Measured properties

formula & method & activation energy of ionic conduction [eV] \\
\hline
TlSn2F5 (for F) & experiment & 0.52 \\
LiF (813 to 993 K) & experiment & 2.1 \\
Na2CuP1.5As0.5O7 (C2/c, ceramic, monoclinic, 88% dense, from ln(sigma T), for Na, 533 to 653 K) & experiment & 0.6 \\
AgI (Im-3m, α, for Ag) & experiment & 0.03 \\
Li3.32Mg1.32Al20.68O34 (β''-alumina, typical Mg-stabilised composition, for Li) & experiment & 0.3 \\
TlCl (648 to 698 K) & experiment & 0.87 \\
BaWO4 (conductivity at least partly ionic, 1253 to 1393 K) & experiment & 1.8 \\
La10Si5FeO26.5 (P63/m, apatite, for O, 873 to 1073 K) & experiment & 0.75 \\
KHSO4 (for H) & experiment & 0.64 \\
La0.25Na0.20Li0.05TaO3 (perovskite, nominal composition, for Li) & experiment & 0.37 \\
Na4Co7(AsO4)6 (for Na) & experiment & 1 \\
SiO2 (amorphous, film, from ion drift mobility, steam-grown oxide on Si, for Na, 363 to 498 K) & experiment & 0.62 \\
PbI2 (high-temperature term, attributed to lead ions, for Pb) & experiment & 1.3 \\
La0.5Li0.34TiO2.94 (perovskite, approximate, for Li) & experiment & 0.3 \\
Ce0.8Sm0.15Ca0.025Sr0.025O1.875 (ceramic, total conductivity, for O) & experiment & 0.91 \\
Li3.834Sn0.834As0.166S4 (for Li) & experiment & 0.21 \\
NH4Br (powder, solid, 343 to 423 K) & experiment & 0.83 \\
Li3Nd3Te2O12 (Ia-3d, garnet, approximate value, for Li) & experiment & 1.3 \\
Li1.15Y0.15Zr1.85(PO4)3 (ceramic, NASICON-type, spark plasma sintered, for Li) & experiment & 0.39 \\
LiN2H5SO4 (for H) & experiment & 0.75 \\
Ce0.95Ca0.05O1.95 (Fm-3m, ceramic, fluorite, for O) & experiment & 0.93 \\
Li14Zn(GeO4)4 (for Li) & experiment & 0.56 \\
Mg2GeO4 (cubic, conductivity at least partly ionic, 1273 to 1313 K) & experiment & 0.97 \\
AgBr (413 to 523 K) & experiment & 0.7 \\
KCl (intrinsic, cation vacancies, for K) & experiment & 1.8 \\
Ce0.8Dy0.2O1.9 (ceramic, total conductivity, for O) & experiment & 1.1 \\
NaF (intrinsic) & experiment & 2.2 \\
TlBiF4 (ß, for F) & experiment & 0.3 \\
SiO2 (amorphous, ions diffused into fused silica, for Na) & experiment & 1.1 \\
Li4B7O12Br (for Li) & experiment & 0.52 \\
AgI (α, high-temperature phase, 146-555 C, for Ag) & experiment & 0.05 \\
NaMgF3 (perovskite, from fit of sigma, not sigma T, 833 to 1173 K) & experiment & 1.5 \\